Experimental results

Measurements on Nb (for O2) yield a heat of adsorption of 873 kJ/mol.